Experiments find that La0.7Pb0.3MnO3 has a Curie temperature of 361 K.

Experiment gives Eu0.8Nd0.2O0.8N0.2 (Fm-3m, NaCl type) a Curie temperature of 87.5 K.

Experiment gives GdCl3 (Y(OH)3 type) a Curie temperature of 2.2 K.

Experiment gives Dy(OH)3 a Curie temperature of 3.48 K.

Experiments find that La0.5Ca0.5MnO3 has a Curie temperature of 225 K.

Experiment gives MnFeP0.45As0.55 (approximate) a Curie temperature of 300 K.

Experiments find that La0.7Ca0.3Mn0.9Zn0.1O3 has a Curie temperature of 70 K.

Experiment gives CeFeNi4 a Curie temperature of 195 K.

Experiment gives Nd0.5Sr0.5MnO3 (approximate; ferromagnetic metal above charge-ordering transition) a Curie temperature of 250 K.

Experiments find that Ni43Mn41Co5Sn11 (polycrystal, annealed 24 h at 1173 K, 99.3% single phase) has a Curie temperature of 351 K.

Experiments find that La0.79Ca0.21MnO3 (ceramic) has a Curie temperature of 192.6 K.

Experiment gives Nd0.4La0.3Sr0.3MnO3 a Curie temperature of 308 K.

Experiments find that NaFe4Sb12 (filled skutterudite, approximate) has a Curie temperature of 85 K.

Experiments find that Pr0.5Sr0.3Ag0.2MnO3 has a Curie temperature of 305 K.

Experiments find that GdFe2 (Fd-3m, MgCu2 type) has a Curie temperature of 813 K.

Experiments find that Y2PrFe5O12 (Ia-3d, garnet) has a Curie temperature of 550 K.

Experiments find that La0.60Sr0.40Fe0.15Mn0.85O3 (perovskite, at 0.05 T) has a Curie temperature of 187 K.

Experiments find that BaFe12O19 (hexagonal) has a Curie temperature of 742 K.